| composition | Debye temperature [K], measured |
|---|---|
| Cu (from low-temperature heat capacity, calorimetric) | 345 |